Energy gap
- W3Os: 0 eV
- OsMo: 0 eV
- Os2Sc: 0 eV
- IrOs3: 0 eV
- Os2Si3: 2.3 eV
- CeOs2: 0 eV
- NdOs4As12: 0 eV
- OsNb3: 0 eV
- Os3Th7: 0 eV
- Zn3P2: 1.5 eV